{"formula": "C (amorphous, film, diamond-like carbon, 40-50% sp3)", "source": "measured", "density [g/cm³]": 2.9}
{"formula": "PbCrO4 (P21/c, crocoite)", "source": "measured", "density [g/cm³]": 6.12}
{"formula": "KAuCl4 (Pc)", "source": "measured", "density [g/cm³]": 3.72}
{"formula": "Cd (near STP)", "source": "measured", "density [g/cm³]": 8.65}
{"formula": "Tl2LaCl5 (10% Ce-doped)", "source": "measured", "density [g/cm³]": 5.16}
{"formula": "Fe0.971Si0.029 (1.5% Si by weight)", "source": "measured", "density [g/cm³]": 7.77}
{"formula": "Ti1.87B50 (tetragonal, theoretical density)", "source": "measured", "density [g/cm³]": 2.65}
{"formula": "(NH4)2SO4 (mascagnite, listed as specific gravity)", "source": "measured", "density [g/cm³]": 1.769}